Experimental results

| compound | unit cell, measured |
|---|---|
| Fe7Se8 (low-temperature triclinic, aP120) | a = 12.53 Å, b = 7.236 Å, c = 23.54 Å |
| Nb2O5 (I4/mmm, powder, M) | a = 20.44 Å, c = 3.832 Å |